Values from experiment

Q: What transition pressure has been measured for SiO2 (coesite, to stishovite, 1273 K)?
A: 94 kbar.

Q: What transition pressure has been measured for InSb (F-43m, zincblende, to white-tin structure)?
A: 22 kbar.